Laboratory data

Task: give the experimental result for LiSr2ScB4O10.
Answer: monoclinic angle β 116.69 °